Ag0.43Pb18Sb1.2Te20 (polycrystal, hot pressed) was studied experimentally, and its nanoindentation hardness equals 1.1 GPa.
Si ((100) face, nanoscale depth, 100-2000 uN loads, higher than bulk hardness, 298 K) was studied experimentally, and its nanoindentation hardness equals 13 GPa.
Cu46.5Zr46.5Al7 (amorphous, as-cast bulk metallic glass) was studied experimentally, and its nanoindentation hardness equals 7.4 GPa.
As measured, SiC (film, mixed 3C and 4H, pulsed laser deposited on Si(100)) is found to have a nanoindentation hardness of 45 GPa.
Au (contact depth 130 nm, indentation size effect) was studied experimentally, and its nanoindentation hardness equals 1.4 GPa.
As measured, SiO2 (amorphous, fused quartz) is found to have a nanoindentation hardness of 9.5 GPa.
As measured, Ag9In4 (intermetallic grain in Pb-5In-2.5Ag solder) is found to have a nanoindentation hardness of 1.6 GPa.
As measured, Ni0.87Al0.13 (Fm-3m, γ (fcc), approximate composition, solid solution, furnace-cooled diffusion couple) is found to have a nanoindentation hardness of 4.5 GPa.
Al2O3 (ceramic, plateau value at larger depth, typical macrohardness) was studied experimentally, and its nanoindentation hardness equals 20 GPa.
As measured, InP ((111) face, approximate value) is found to have a nanoindentation hardness of 5 GPa.
Hf0.44Zr0.44Ti0.12CoSb0.8Sn0.2 (polycrystal, half-Heusler) was studied experimentally, and its nanoindentation hardness equals 12 GPa.
ZrN (film, polycrystalline film) was studied experimentally, and its nanoindentation hardness equals 30 GPa.